formula & method & cohesive energy [eV per atom] \\
\hline
Pb (heat of sublimation) & experiment & 2 \\
Re2O7 (rhombic, 0 K) & experiment & 5.2 \\
Cl (solid, heat of atomization at the melting point) & experiment & 1.4 \\
HgO (rhombic, 0 K) & experiment & 2.1 \\
Cd (P63/mmc, hcp, corrected for zero-point energy) & experiment & 1.2 \\
Mg (P63/mmc, hcp, 0 K) & experiment & 1.5 \\
Tl2O3 & experiment & 3.1 \\
As (rhombohedral) & experiment & 3 \\